Values from experiment

composition	linear thermal expansion coefficient (measured) [10⁻⁶/K]
LiYF4 (in the basal plane, 300 K)	14
SrTiO3	9.43
Y3Fe4.7Al0.3O12 (polycrystal, 623 K)	10
Sb (approximate, in the basal plane, 298 K)	8
Se	37.1
Ti (673 K)	9.4
NbC (approximate)	7
Pd (fcc, 293 to 313 K)	11.8
Gd (along c, 350 K)	5.4
Si0.8Ge0.2 (1273 K)	5
Al2O3 (ceramic)	8.85
MgTi2O5 (pseudobrookite, Cmcm setting, along c, 293 to 793 K)	13.2
Al2O3 (ceramic, corundum, tabular alumina, >99.4% Al2O3, 293 to 1273 K)	8.6
Cu0.706Zn0.294 (polycrystal, rolled and annealed, 70/30 brass by weight, 293 to 373 K)	17.8
Al2O3 (Saphikon fibre)	9
Fe2SiO4 (fayalite, 373 to 1373 K)	10.2
SrZr4P6O24 (overall, not along one axis)	3.16
Bi2V0.9Ti0.1O5.5 (oxygen-deficient (5.5-δ), differential value, 1073 K)	9.36
HoZn2 (along b, 293 to 1100 K)	15.4
TiB2 (along c, 573 to 1573 K)	10.27
Zn (along c, 283 K)	64.5
HfB2 (ceramic, 298 to 373 K)	6
Al2O3 (along c, 673 K)	8.4
LaCrO3 (mean across orthorhombic-rhombohedral transition, 298 to 1273 K)	9.2